Laboratory data

[measured] Ir (Fm-3m, fcc, for Ir-Ir, 293 K): bond length = 2.7147 Å
[measured] Rb (for Rb-Rb): bond length = 5 Å
[measured] Ni3B7O13I (F-43c, powder, boracite type, for Ni-O): bond length = 2.06 Å
[measured] Nd2Zr3(MoO4)9 (average, second Zr-O polyhedron, for Zr-O): bond length = 2.075 Å
[measured] Ce (P63/mmc, β, 4H, for Ce-Ce, 298 K): bond length = 3.633 Å
[measured] PrBi (Fm-3m, NaCl type (B1), for Pr-Bi): bond length = 3.22 Å
[measured] IrP3 (Im-3, skutterudite, longer edge of anion ring, for P-P, 298 K): bond length = 2.34 Å
[measured] C3.4Co3W10 (P63/mmc, powder, x, for W-C): bond length = 2.07 Å
[measured] SiO2 (P3121, α-quartz, longer of two distances, for Si-O, 298 K): bond length = 1.61 Å
[measured] Tb2O3 (Mn2O3 type, mean M-O distance, six-coordinate metal, for Tb-O): bond length = 2.29 Å
[measured] CuCl (tetrahedral structure, zinc blende or wurtzite, for Cu-Cl): bond length = 2.346 Å
[measured] Nd0.8Sr0.2Mn0.7Co0.3O3 (Pnma, powder, orthorhombic perovskite, mixed Mn/Co site to O1, freeze-dried sample, for Mn-O): bond length = 1.957 Å
[measured] Au (Fm-3m, fcc, for Au-Au, 298 K): bond length = 2.882 Å
[measured] Cs11O3 (shortest, within cluster, for Cs-Cs): bond length = 3.67 Å
[measured] Yb2Fe3O7 (P63/mmc, Fe(2) site, double T layer, apical O(2), for Fe-O): bond length = 1.93 Å
[measured] K2CuF4 (distorted K2NiF4 type, 4 short bonds of distorted octahedron, for Cu-F): bond length = 1.92 Å
[measured] NiO (for Ni-O): bond length = 2.08 Å
[measured] LiFePO4 (Pnma, olivine, shortest of distorted octahedron, for Li-O): bond length = 2.087 Å
[measured] NaMnSb (P4/nmm, Cu2Sb type, for Mn-Sb): bond length = 2.79 Å
[measured] Ce2O3 (for Ce-O): bond length = 2.44 Å
[measured] BaAl2O4 (hexagonal, mean in AlO4 tetrahedra, for Al-O): bond length = 1.75 Å
[measured] CeO2 (Fm-3m, fluorite, for Ce-O): bond length = 2.35 Å
[measured] AlP (deduced from lattice constant, for Al-P): bond length = 2.367 Å
[measured] CaGaN (P4/nmm, for Ga-N): bond length = 1.86 Å